Cu2FeSiS4 (orthorhombic) was studied experimentally, and its unit cell equals b = 6.417 Å.
Na6.91Ag1.09Ge4Se10 (monoclinic) was studied experimentally, and its unit cell equals a = 8.101 Å, b = 20.134 Å, c = 13.921 Å.
As measured, Fe3Th (hexagonal) is found to have a unit cell of a = 5.21 Å.
Tl2AlF5(H2O) was studied experimentally, and its unit cell equals a = 10.06 Å, b = 8.24 Å, c = 7.47 Å.